Measured properties

H2O (ice I, 270 K) | measured | elastic constant C33 14.7 GPa
Bi2Te3 (R-3m, 300 K) | measured | elastic constant C33 47.68 GPa
Al2O3 (sapphire) | measured | elastic constant C33 502 GPa
KHgC4 (stage 1) | measured | elastic constant C33 22.7 GPa
SiO2 (quartz, adiabatic) | measured | elastic constant C33 107.7 GPa
TeO2 (paratellurite, 293 K) | measured | elastic constant C33 105.1 GPa
Hf (hexagonal, 298 K) | measured | elastic constant C33 196.9 GPa
Si3N4 (β, single-crystal grains in sintered ceramic) | measured | elastic constant C33 600 GPa
ZnS (hexagonal, 298 K) | measured | elastic constant C33 138 GPa
CaCO3 (R-3c, calcite) | measured | elastic constant C33 84.3 GPa
TeO2 (tetragonal, 298 K) | measured | elastic constant C33 105.8 GPa
Hg (rhombohedral, 83 K) | measured | elastic constant C33 50.5 GPa
Li2B4O7 | measured | elastic constant C33 53.9 GPa
TiB2 | measured | elastic constant C33 440 GPa
CaCO3 (R-3c, calcite, 298 K) | measured | elastic constant C33 85.31 GPa
KH2AsO4 (KDP type) | measured | elastic constant C33 48.24 GPa